Laboratory data

Experiments find that FeS (troilite, 298 K) has a formation enthalpy of -102 kJ/mol.
Experiment gives HfC (fcc metal sublattice, 298 K) a formation enthalpy of -208 kJ/mol.
Experiments find that AgI (298 K) has a formation enthalpy of -61.81 kJ/mol.
Experiment gives FeBr2 (298.15 K) a formation enthalpy of -248.9 kJ/mol.
Experiment gives Al2O3 (corundum, 298.15 K) a formation enthalpy of -1661.7 kJ/mol.
Experiments find that Mg(OH)2 (brucite, 298.15 K) has a formation enthalpy of -926.3 kJ/mol.
Experiments find that Ni3Sb (δ) has a formation enthalpy of -75.3 kJ/mol.
Experiments find that TbCl3(H2O)6 (298 K) has a formation enthalpy of -2869 kJ/mol.